compound, source, hyperfine field [kOe]
"RbFeF3 (for Fe, 98.4 K)", experimental, 94.2
"Fe3O4 (magnetite, site with 67% of the Fe, for Fe)", experimental, 463